By experiment, one obtains for GaAs (highest reported, 300 K) a hole mobility of 400 cm²/(V s).
Measurements on Si (film, 1.5e+16 carriers per cm³, p-type, 1.5 um heteroepitaxial (100) film on sapphire, deposited at 1000 C, after oxidation, Hall) yield a hole mobility of 195 cm²/(V s).
By experiment, one obtains for GaAs (relatively pure sample, 300 K) a hole mobility of 400 cm²/(V s).
Measurements on BiCuSeO (2.8e+17 carriers per cm³, undoped, p-type, Hall, 673 K) yield a hole mobility of 186 cm²/(V s).
Measurements on Sb2Te3 (1.1e+20 carriers per cm³, p-type bulk crystal, Hall) yield a hole mobility of 313 cm²/(V s).
By experiment, one obtains for GaN (film, 1e+20 carriers per cm³, wurtzite, approximate, p-type of unknown origin, grown at 500-600 C on ZnO/GaAs(111), Hall) a hole mobility of 10 cm²/(V s).
Measurements on Cu3AsS4 (7.8e+19 carriers per cm³, orthorhombic, Hall) yield a hole mobility of 0.008 cm²/(V s).
By experiment, one obtains for Sb2Te3 (R-3m, film, 1.1e+19 carriers per cm³, rhombohedral, (00l)-oriented MBE film, about 200 nm, Hall) a hole mobility of 457 cm²/(V s).
Measurements on Mg0.14Zn0.86O (P63mc, film, 4.2e+15 carriers per cm³, wurtzite, p-type, MOCVD film on sapphire) yield a hole mobility of 0.82 cm²/(V s).
By experiment, one obtains for BP (F-43m, 1e+19 carriers per cm³, zincblende, approximate, doping about 1e19 cm-3, 77 K) a hole mobility of 20 cm²/(V s).
Measurements on GaAs (film, 2.1e+14 carriers per cm³, p-type, undoped epitaxial layer, 77 K) yield a hole mobility of 6920 cm²/(V s).
By experiment, one obtains for CdSb (298 K) a hole mobility of 500 cm²/(V s).
By experiment, one obtains for GaSb (pulled, est. impurities 2e17 cm-3, 77 K) a hole mobility of 2200 cm²/(V s).
Measurements on PbS (largest measured, nearly pure, 300 K) yield a hole mobility of 600 cm²/(V s).
Measurements on Sb2Te3 (hexagonal, 300 K) yield a hole mobility of 360 cm²/(V s).
By experiment, one obtains for Cu2S (3.3e+18 carriers per cm³, p-type, undoped, 300 K) a hole mobility of 4.75 cm²/(V s).
By experiment, one obtains for Cu2ZnSnS4 (film, 3.9e+16 carriers per cm³, p-type polycrystalline film, Hall, 298 K) a hole mobility of 29.75 cm²/(V s).
Measurements on PbTe (p-type, approximate, Hall, 300 K) yield a hole mobility of 350 cm²/(V s).
By experiment, one obtains for Xe (solid, solid at triple point, drift) a hole mobility of 0.02 cm²/(V s).
Measurements on PbTe (1.5e+18 carriers per cm³, p-type, Ag-doped 4.65e-4 at.%, Hall, 300 K) yield a hole mobility of 300 cm²/(V s).
By experiment, one obtains for In0.53Ga0.47As a hole mobility of 350 cm²/(V s).
By experiment, one obtains for InP (low doping, low field, 298 K) a hole mobility of 150 cm²/(V s).
By experiment, one obtains for GaAs (pure material, phonon-limited, 300 K) a hole mobility of 400 cm²/(V s).
By experiment, one obtains for Si (1e+18 carriers per cm³, 298 K) a hole mobility of 200 cm²/(V s).